Experimental results

| compound | activation energy of diffusion [kJ/mol], measured |
|---|---|
| Au (for Au, 700 to 1050 K) | 175 |
| Co (for Zn, 1396 to 1573 K) | 255 |
| Mg (for Cd, in the basal plane, 733 to 898 K) | 132.7 |
| Al (interdiffusion, 0-4.49 at.% Zn, for Zn, 383 to 433 K) | 118 |
| Mo (Im-3m, bcc, for N) | 108.8 |
| NaAlSi3O8 (albite, for Rb, 1003 to 1273 K) | 283 |
| Nb0.30Ti0.70 (polycrystal, for U, 1173 to 1673 K) | 235.7 |
| Yb (polycrystal, α, for Yb, 823 to 983 K) | 146.79 |
| Mg (self-diffusion, for Mg) | 135 |
| W (α, chemical diffusion, 3 at.% Ir; non-linear Arrhenius plot, from highest temperatures, for Ir, 1573 to 2383 K) | 711.8 |
| Th (α, for O, 1273 to 1473 K) | 209.2 |
| Al (polycrystal, for Co, 673 to 913 K) | 174.6 |